formula, source, refractive index
"Cu2(AsO4)(OH) (at 589 nm, olivenite, middle principal value)", lab-measured, 1.8
"Si3N4 (film, buried layer by nitrogen implantation)", lab-measured, 2.03
"Ca0.809Sr0.191SiO3 (at 589 nm, 25 wt% SrSiO3, greatest principal value)", lab-measured, 1.651
"ZnSiAs2 (I-42d, at 1000 nm, chalcopyrite, along c)", lab-measured, 3.3928
"Be3Al2Si6O18 (at 589 nm, beryl, aquamarine, greatest principal value)", lab-measured, 1.575
"Na2Al2Si3O10(H2O)2 (at 671 nm, natrolite, least principal value)", lab-measured, 1.4729
"NaBr(H2O)2 (at 589 nm, least principal value)", lab-measured, 1.5128
"AlO(OH) (amorphous, at 589 nm, made by heating Al(OH)3 at about 200 C)", lab-measured, 1.565
"KNO3 (rhombic, least principal value)", lab-measured, 1.335
"AlN (film, at 632.8 nm)", lab-measured, 1.967
"CaTh(PO4)2 (P21/c, at 589 nm, brabantite, monazite type, natural mineral, partially metamict, middle principal value)", lab-measured, 1.73
CdS (average), lab-measured, 2.5
"Ca2SiO4 (at 589 nm, form I, monoclinic, greatest principal value)", lab-measured, 1.735
Si (transparent region), lab-measured, 3.4
"Zn4Si2O7(OH)2(H2O) (at 589 nm, calamine (hemimorphite), least principal value)", lab-measured, 1.614
InAs (at the band-gap energy), lab-measured, 3.52